Al2O3 (ceramic, 99.6% alumina substrate) | measured | static permittivity 9.7
Al2O3 (film, γ) | measured | static permittivity 9